Reported measurements

[measured] GdCuSi (P6/mmm, AlB2 type): Curie temperature = 49 K
[measured] EuS (Fm-3m, rock-salt): Curie temperature = 16.5 K
[measured] CoAl0.2Fe1.8O4 (Fd-3m, spinel, ferrimagnetic Néel temperature): Curie temperature = 758 K
[measured] Cu2MnIn: Curie temperature = 506 K
[measured] Pr0.8Ba0.2MnO3: Curie temperature = 142.5 K
[measured] La0.7Ca0.15Sr0.15Mn0.9Ga0.1O3 (R-3c, ceramic, at 0.05 T): Curie temperature = 244.5 K
[measured] FeOOH (feroxyhite (δ'), approximate): Curie temperature = 440 K
[measured] Ni3B7O13I (boracite, weak ferromagnet, approximate): Curie temperature = 64 K
[measured] La0.79Ca0.21MnO3 (hole-deficient (reduced) specimen): Curie temperature = 188.1 K
[measured] Co2HfGa (Fm-3m, L2_1): Curie temperature = 186 K
[measured] BaCo1.65Fe16.35O27 (W-type hexaferrite): Curie temperature = 775 K
[measured] Gd0.40Er0.60NiAl (upper of several magnetic transitions): Curie temperature = 32 K
[measured] Cr0.3CuRh1.7Se4 (spinel): Curie temperature = 80 K
[measured] ErRh4B4 (lower critical temperature, first-order transition from superconducting to ferromagnetic normal state): Curie temperature = 0.93 K
[measured] Fe0.5Cu0.5Cr2S4: Curie temperature = 315 K
[measured] Co0.6Zn0.4Fe2O4 (inverse spinel, ferrimagnetic ordering, printed as Néel temperature): Curie temperature = 513 K
[measured] Co0.0019Pd0.9981 (mean of Gaussian distribution of Curie temperatures): Curie temperature = 6.7 K
[measured] Nd0.5Sr0.5MnO3 (approximate; paramagnetic insulator to ferromagnetic metal on cooling): Curie temperature = 250 K
[measured] EuH2 (orthorhombic): Curie temperature = 16 K
[measured] Cd0.2Co0.8Fe2O4 (Fd-3m, ceramic, spinel, approximate): Curie temperature = 780 K
[measured] Tb0.8Gd0.2Al2 (in 19 kOe field): Curie temperature = 126 K
[measured] Cr0.5Co0.5Ge4 (powder, pseudo-tetragonal, beta-NiHg4-related): Curie temperature = 240 K
[measured] Sm2CrSbO7: Curie temperature = 12 K
[measured] Ge0.96Mn0.04Te (polycrystal, 1.2e+21 carriers per cm³, rhombohedrally distorted NaCl): Curie temperature = 11 K